(PbS)1.18(TiS2)2 (polycrystal, textured, interlayer shear, from slower transverse mode, in the basal plane) | measured | shear modulus 5.9 GPa
Pt (polycrystal, 293 K) | measured | shear modulus 61 GPa
Au (Fm-3m, fcc) | measured | shear modulus 28 GPa
Cu0.7Zn0.3 | measured | shear modulus 38 GPa
W (polycrystal, averaged literature data, extrapolated to 0 K with empirical linear temperature law, 0 K) | measured | shear modulus 154 GPa
Fe0.9862W0.0138 (minor C, Si, Mn, 0.27% Ni impurities, 298 K) | measured | shear modulus 80 GPa
C (Fd-3m, diamond) | measured | shear modulus 536 GPa
Sn (tetragonal) | measured | shear modulus 18 GPa
Pr (α, 298 K) | measured | shear modulus 15 GPa
Pr (P63/mmc, dhcp) | measured | shear modulus 14 GPa
SrF2 (Fm-3m, fluorite) | measured | shear modulus 35 GPa
Ni (220 K) | measured | shear modulus 89 GPa
Al2O3 (R-3c, corundum, along [10-11], 298 K) | measured | shear modulus 188 GPa
Hf (P63/mmc, polycrystal, hcp, 298 K) | measured | shear modulus 56 GPa
W | measured | shear modulus 174 GPa
Zn | measured | shear modulus 38 GPa